{"formula": "Zn", "source": "measured", "shear modulus [GPa]": 37.9}
{"formula": "Cu (torsional modulus of fine wire)", "source": "measured", "shear modulus [GPa]": 42}
{"formula": "Mo (Im-3m, bcc, 300 K)", "source": "measured", "shear modulus [GPa]": 134}
{"formula": "Cr (polycrystal, 293 K)", "source": "measured", "shear modulus [GPa]": 115.2}